{"formula": "K2Mo8O16 (Mo(2)-O(1), regular clusters, for Mo-O)", "source": "measured", "bond length [Å]": 2.047}
{"formula": "Bi1.8Ce0.2Mo3O12 (powder, ordered defect scheelite, Mo(1)-O(10)' bond, longest of five, for Mo-O)", "source": "measured", "bond length [Å]": 2.27}
{"formula": "Bi2Mo3O12 (powder, ordered defect scheelite, Mo(2)-O(6) bond, for Mo-O)", "source": "measured", "bond length [Å]": 1.85}
{"formula": "UAl8Fe4 (I4/mmm, ThMn12 type, for Fe-Al)", "source": "measured", "bond length [Å]": 2.5378}
{"formula": "U (Im-3m, γ, bcc, for U-U, 1078 K)", "source": "measured", "bond length [Å]": 3.061}
{"formula": "KThP3O10 (bridging O, one of four distinct bonds, for P-O)", "source": "measured", "bond length [Å]": 1.65}
{"formula": "CdS (F-43m, zincblende, synthetic, for Cd-S)", "source": "measured", "bond length [Å]": 2.52}
{"formula": "CuCl2 (distorted CdI2 type, 4 short bonds of distorted octahedron, for Cu-Cl)", "source": "measured", "bond length [Å]": 2.3}
{"formula": "K2B5O8(OH)(H2O)2 (mean over BO4 tetrahedra, for B-O)", "source": "measured", "bond length [Å]": 1.483}
{"formula": "ZrS3 (S2 anion pair, for S-S)", "source": "measured", "bond length [Å]": 2.09}
{"formula": "Cs2(Co(H2O)6)3(HPO3)4 (C2/m, mean over the coordination polyhedron, for P-O)", "source": "measured", "bond length [Å]": 1.525}
{"formula": "VO2 (P42/mnm, tetragonal rutile, metal-metal distance along octahedral chain, high-temperature form, for V-V)", "source": "measured", "bond length [Å]": 2.85}
{"formula": "BaNiO2 (for Ni-O)", "source": "measured", "bond length [Å]": 2.01}
{"formula": "Mn0.25NbS2 (P63/m, Nb(2) site, longer distance in distorted prism, for Nb-S)", "source": "measured", "bond length [Å]": 2.49}
{"formula": "In (for In-In)", "source": "measured", "bond length [Å]": 3.244}
{"formula": "Zn2Mn(OH)2SiO4 (mean Si-O distance in the silicate tetrahedra, for Si-O)", "source": "measured", "bond length [Å]": 1.626}